compound	density (lab-measured) [g/cm³]
Nb3Ge0.9Te6 (orthorhombic, X-ray density, Ge content approximate (x about 0.9))	7.188
BiTeI (P-3m1, hexagonal layered, 298 K)	7.01
CuEr3.33Pb1.5Se7 (monoclinic)	7.39
Fe3O4 (Fd-3m, magnetite, specific gravity)	5.17
Co3(AsO4)2(H2O)8 (erythrite, 288 K)	3.178
LiMn2O4	4.32
AgCl (160 K)	5.647
Mg6Fe2(OH)16(CO3)(H2O)4 (sjogrenite)	2.11
KCl (sylvite, mineral specific gravity)	1.99
Co (293 K)	8.72
Sb2O3 (valentinite, printed as specific gravity)	5.76
U2N3 (α, body-centered cubic, theoretical density)	11.24